Laboratory data

As measured, Ru (standard enthalpy of atomisation at 298 K, 298 K) is found to have a cohesive energy of 651 kJ/mol. As measured, Sm (enthalpy of atomization at 298.15 K, 298.15 K) is found to have a cohesive energy of 206.7 kJ/mol.